Experimental results

compound, source, core-level binding energy [eV]
"Ru (4p1/2, for Ru)", measured, 46.5
"Ga (3p3/2, for Ga)", measured, 104.2
"SiO2 (2p, C 1s set at 284.9 eV, for Si)", measured, 102.9
"Th (5p3/2, one-particle approximation not valid, for Th)", measured, 182
"K2SnBr6 (Sn 3d5/2, referenced to internal oxide standard at 232.5 eV, for Sn)", measured, 487.6
"RbI (3p1/2, for I)", measured, 930.3
"BaO (O 1s, for O)", measured, 528.4
"Sr (3d3/2, for Sr)", measured, 135.9